Some typical values of the band-gap energy are 1.87 eV for Ag2PbSiS4 and 2.08 eV for Ag2SrSiS4.